According to lab measurements, RuI3 (298 K) has a formation enthalpy of -65.7 kJ/mol. In the laboratory, PbCl2(NH3)1 shows a formation enthalpy of -461.91 kJ/mol. According to lab measurements, Fe3C (Pnma, cementite) has a formation enthalpy of 21 kJ/mol. In the laboratory, AgCl (298 K) shows a formation enthalpy of -126.1 kJ/mol. According to lab measurements, Ca3Al2O6 (cubic, 298 K) has a formation enthalpy of -3589.5 kJ/mol. According to lab measurements, FeS2 (marcasite) has a formation enthalpy of -154.8 kJ/mol. In the laboratory, NaNO3 (trigonal, 298 K) shows a formation enthalpy of -469 kJ/mol. According to lab measurements, V2O5 (298 K) has a formation enthalpy of -1559 kJ/mol. According to lab measurements, Cu2S (298 K) has a formation enthalpy of -83.43 kJ/mol. In the laboratory, Sm2O3 (monoclinic, 298 K) shows a formation enthalpy of -1823.6 kJ/mol. According to lab measurements, UO2SeO3 (298.15 K) has a formation enthalpy of -1522.2 kJ/mol. According to lab measurements, Zn2SiO4 (trigonal) has a formation enthalpy of -1642 kJ/mol. In the laboratory, SrBr2 (α, 298 K) shows a formation enthalpy of -718 kJ/mol. In the laboratory, Na2C2 (298 K) shows a formation enthalpy of 20.1 kJ/mol. In the laboratory, Co3O4 (cubic, 298 K) shows a formation enthalpy of -918.8 kJ/mol. According to lab measurements, Pb2SiO4 (α, 298 K) has a formation enthalpy of -1369 kJ/mol.